| formula | cohesive energy [kJ/mol], experimental |
|---|---|
| As (sublimation enthalpy at 298 K, 298 K) | 302.5 |
| S (enthalpy of atomisation of the solid, not 0 K energy) | 279 |
| Dy (enthalpy of atomization) | 291 |
| Ru (standard enthalpy of atomisation) | 642.7 |